lithium calcium aluminum fluoride
Band gap: 12.65 eV

lithium gallium ditelluride (LiGaTe₂)
Band gap: 2.31 eV

LBO
Band gap: 7.78 eV

lithium indium telluride
Band gap: 1.5 eV